Values from experiment

composition	solid solubility (experimental) [per cm³]
Si (maximum, for Bi)	8e+17
SiC (maximum, doped during sublimation growth, for Mn)	3e+17